- Ti2O3 (rhombohedral): density (measured) 4.6 g/cm³
- Pb2(SO4)O (C2/m, lanarkite): density (measured) 6.92 g/cm³
- MgH2: density (measured) 1.4 g/cm³
- C (Fd-3m, film, diamond, CVD diamond): density (measured) 3.52 g/cm³
- ZnCO3: density (measured) 4.51 g/cm³
- La2S3: density (measured) 4.911 g/cm³
- BN (hexagonal, printed as relative density): density (measured) 2.25 g/cm³
- TaCl4F (I-4, tetragonal, calculated from X-ray cell): density (measured) 3.57 g/cm³
- Mg12Si4O19(OH)2 (phase B): density (measured) 3.38 g/cm³
- CaCo(AsO4)(OH) (P212121, cobaltaustinite, calculated from X-ray cell): density (measured) 4.24 g/cm³
- Cu (commercial purity, copper 110): density (measured) 8.9 g/cm³
- Bi (R-3m, specific gravity of mineral): density (measured) 9.8 g/cm³
- Fe (ingot iron, 277 K): density (measured) 7.9 g/cm³
- NaCdSbS3 (monoclinic, X-ray density from unit cell): density (measured) 4.23 g/cm³
- LiNO3(H2O)3 (Cmcm): density (measured) 1.55 g/cm³
- Fe (polycrystal, purified iron sheet, 99.95% Fe): density (measured) 7.88 g/cm³
- Cu3(CO3)2(OH)2 (P21/c, azurite): density (measured) 3.8 g/cm³
- MgCO3 (R-3c, magnesite, specific gravity): density (measured) 3 g/cm³
- ZrI4 (P2/c, monoclinic): density (measured) 4.793 g/cm³
- Th3Si2: density (measured) 9.8 g/cm³
- Be2SiO4 (phenakite): density (measured) 2.96 g/cm³
- C (Fd-3m, diamond, theoretical (X-ray) density): density (measured) 3.515 g/cm³
- KInSnS4 (trigonal): density (measured) 3.4399 g/cm³
- Br2 (solid, 249.65 K): density (measured) 3.949 g/cm³
- Hg5In2Se8 (cubic, from X-ray lattice parameters): density (measured) 7.3918 g/cm³
- Ni (rounded value, 298 K): density (measured) 8.9 g/cm³
- P (black, 293 K): density (measured) 2.699 g/cm³
- Ag (approximate, specific gravity relative to water at 39 F): density (measured) 10.5 g/cm³
- Fe2SiO4 (fayalite, specific gravity, 298 K): density (measured) 4.392 g/cm³
- Al2O3 (R-3c, corundum, 293 K): density (measured) 3.94 g/cm³
- Ag3SbS3 (R3c, pyrargyrite, specific gravity of mineral): density (measured) 5.8 g/cm³
- NbB: density (measured) 7.6 g/cm³